Measured properties

compound	optical gap (lab-measured) [eV]
Ga2O3 (C2/m, (100) face, β, UV transmission)	4.7
NiO (film, cubic, sol-gel film annealed at 700 C, optical absorption, 298 K)	3.47